Cu2CdSiS4 is a semiconductor. Its band gap is 2.45 eV.

Consider Cu2BaGeS4, which has a band gap of around 2.49 eV.